Laboratory data

| formula | linear thermal expansion coefficient [10⁻⁶/K], lab-measured |
|---|---|
| Sb (at STP) | 9 |
| Sn (at STP) | 20 |
| CoO (293 K) | 12 |
| Cu (conductor-grade copper, 293 to 373 K) | 17 |
| Al2O3 (R-3c, sapphire, 273 to 573 K) | 5.8 |
| SiC (mirror blank material) | 3.4 |
| Al2O3 (ceramic, 99.5% alumina, 298 to 873 K) | 7.5 |
| Fe (Im-3m, α, bcc, 273 to 373 K) | 11 |
| InSb (F-43m, sphalerite) | 4.8 |
| C (film, diamond, polycrystalline X-ray mask membrane) | 1 |
| Zn (in the basal plane, 293 to 373 K) | 14 |
| Si (diamond) | 2.6 |
| SiC (β, whisker, along fiber axis, 298 K) | 2.5 |
| Ti4C2S2 (Ti4C2S2 type, hexagonal, along a, 298 to 1222 K) | 8.6 |
| Sb (288 K) | 12 |
| Si3N4 (whiskers, typical manufacturer value) | 2.5 |
| SiO2 (siliceous faujasite, 25 to 573 K) | -4.2 |
| Se (hexagonal, in the basal plane, 288 to 333 K) | 74 |
| Gd2Zr2O7 (high temperature) | 12 |
| H2O (ice, near room temperature as listed, below melting, 273 K) | 50 |
| Al2O3 (trigonal, along c, 293 to 1073 K) | 8.8 |
| Al2O3 (ceramic, cofired substrate with SiO2-MgO-CaO additive) | 6.8 |
| As2O3 (313 K) | 41 |
| Zn (293 to 573 K) | 34 |
| C (Fd-3m, diamond, 823 K) | 3.9 |
| U (α, orthorhombic, along c, 298 to 898 K) | 33 |
| RbCl (300 K) | 35 |
| Rh (Fm-3m, cubic close packed, 296 to 373 K) | 8.3 |
| SiO2 (amorphous, film, sputtered) | 0.5 |
| Sn (body-centred tetragonal, 273 to 373 K) | 24 |
| GaN (P63mc, wurtzite, in the basal plane) | 5.6 |
| Fe (room temperature or 0-100 C mean) | 12 |